Reported measurements

NH4HF2 (orthorhombic, 298 K) was studied experimentally, and its standard entropy equals 116 J/(mol K).
WO2Cl2 (298 K) was studied experimentally, and its standard entropy equals 201 J/(mol K).
As measured, Ca3(AsO4)2 (298 K) is found to have a standard entropy of 226 J/(mol K).
SiO2 (alpha quartz) was studied experimentally, and its standard entropy equals 42 J/(mol K).
AgCl (298 K) was studied experimentally, and its standard entropy equals 96 J/(mol K).
InI (orthorhombic) was studied experimentally, and its standard entropy equals 124 J/(mol K).
MgTiO3 (298 K) was studied experimentally, and its standard entropy equals 75 J/(mol K).
As measured, Nd2S3 (298.15 K) is found to have a standard entropy of 185 J/(mol K).